formula, source, Schottky barrier for electrons [eV]
"GaAs ((100) face, n-type, 0.5 A Te interlayer, with Au)", lab-measured, 0.89
"GaAs ((110) face, n-type, clean surface, with Pd)", lab-measured, 0.88